Reported measurements

GaN (P63mc, wurtzite, direct, 300 K) was studied experimentally, and its band gap equals 3.42 eV.
FeSi2 (β, orthorhombic, direct, 298 K) was studied experimentally, and its band gap equals 0.87 eV.
SiO2 was studied experimentally, and its band gap equals 8.8 eV.
As measured, SbSeI (indirect) is found to have a band gap of 1.7 eV.
SiC (P63mc, 2H, indirect, exciton energy gap, free-exciton binding energy not added, low temperature, optical absorption and luminescence) was studied experimentally, and its band gap equals 3.33 eV.
Bi2Te3 (298 K) was studied experimentally, and its band gap equals 0.13 eV.
As measured, AlN is found to have a band gap of 6.02 eV.
As measured, BaTiO3 (tetragonal) is found to have a band gap of 3.2 eV.
ZnSe (P63mc, wurtzite) was studied experimentally, and its band gap equals 2.8 eV.
As measured, ZnO (P63mc, wurtzite, direct, 300 K) is found to have a band gap of 3.35 eV.
As measured, CuBi2O4 (p-type) is found to have a band gap of 1.8 eV.
As measured, GaSb (300 K) is found to have a band gap of 0.75 eV.